Experimental results

Task: give the experimental result for RbMnF3.
Answer: Néel temperature 83.064 K

Task: give the experimental result for HoMn0.6Cr0.4O3 (Pnma, orthorhombic GdFeO3 type, upper of two Néel temperatures (Mn/Cr and Ho moments order separately)).
Answer: Néel temperature 103 K

Task: give the experimental result for Fe2O3 (R-3c, hematite, weak ferromagnetic to paramagnetic).
Answer: Néel temperature 948 K

Task: give the experimental result for K2Cu(SO4)2(H2O)6.
Answer: Néel temperature 0.029 K

Task: give the experimental result for Fe2TiO4 (ulvöspinel, approximate).
Answer: Néel temperature 120 K

Task: give the experimental result for EuNiGe3 (I4mm, polycrystal, BaNiSn3 type).
Answer: Néel temperature 15 K

Q: What Néel temperature has been measured for Cs2CuCl4 (orthorhombic)?
A: 0.62 K.

Q: What Néel temperature has been measured for CaMnO2.98?
A: 123 K.

Task: give the experimental result for Sr8Fe3N8 (monoclinic Sr8[FeN3]2[FeN2]).
Answer: Néel temperature 56 K

Q: What Néel temperature has been measured for FeCl2 (metamagnet, approximate value)?
A: 24 K.

Task: give the experimental result for CuRh2O4 (tetragonally distorted spinel).
Answer: Néel temperature 25 K

Task: give the experimental result for Cr (bcc, incommensurate spin-density wave).
Answer: Néel temperature 310 K

Q: What Néel temperature has been measured for ErVO3 (Pnma, Er sublattice)?
A: 16 K.

Q: What Néel temperature has been measured for Mn3.5Co0.5N (Pm-3m, powder, antiperovskite, ferrimagnetic to canted antiferromagnetic transition on cooling)?
A: 256 K.

Q: What Néel temperature has been measured for V5Se8?
A: 35 K.

Q: What Néel temperature has been measured for TbCo2Ge2 (I4/mmm, powder, ThCr2Si2 type)?
A: 30 K.

Q: What Néel temperature has been measured for Pt0.72Fe0.28?
A: 155 K.

Task: give the experimental result for DyMo6S8 (nominal Dy content 1.0 to 1.2).
Answer: Néel temperature 0.4 K

Q: What Néel temperature has been measured for V2O3 (coincides with the structural and semiconductor-metal transition)?
A: 155 K.

Q: What Néel temperature has been measured for Nb2Mn4O9 (powder)?
A: 110 K.

Q: What Néel temperature has been measured for CeCu3Fe4O12 (Im-3, A-site-ordered quadruple perovskite, coincides with Fe charge disproportionation)?
A: 270 K.

Q: What Néel temperature has been measured for Dy2Ba4Cu7O15 (powder, approximate, 2-D ordering of Dy moments)?
A: 1.3 K.

Task: give the experimental result for SrCrO2H (perovskite).
Answer: Néel temperature 380 K

Q: What Néel temperature has been measured for Cr0.9812V0.0188?
A: 168.8 K.

Q: What Néel temperature has been measured for Fe0.61Mg0.39Cl2?
A: 10 K.

Task: give the experimental result for YbPtBi (F-43m, half-Heusler).
Answer: Néel temperature 0.4 K

Task: give the experimental result for HoFeO3 (ordering of Ho moments only, not Fe).
Answer: Néel temperature 6.5 K

Task: give the experimental result for FeF2 (P42/mnm, rutile).
Answer: Néel temperature 78 K

Q: What Néel temperature has been measured for TbFe2Si2 (polycrystal, Tb sublattice, in 5 kOe field)?
A: 5.5 K.

Q: What Néel temperature has been measured for Mn0.90Cu0.10?
A: 390 K.

Task: give the experimental result for HoAu (in 2.3 kOe field).
Answer: Néel temperature 10 K

Task: give the experimental result for PrBa2Cu3O7 (Pr sublattice ordering, approximate oxygen content).
Answer: Néel temperature 17 K